Bi12GeO20 possesses a band gap of approximately 3.25 eV.

What is the band gap of NdO? It has none, as it is a metal.